{"formula": "(Fe0.85Mn0.15)3Al2Si3O12 (Ia-3d, garnet, Hill average from single-crystal constants, 298 K)", "source": "experimental", "transverse speed of sound [km/s]": 4.75}
{"formula": "CdS", "source": "experimental", "transverse speed of sound [km/s]": 1.79}